## Cu0.64Zn0.36 (298 K)
Measured results
stacking-fault energy: 0.011 J/m²

## Ge
Measured results
stacking-fault energy: 0.06 J/m²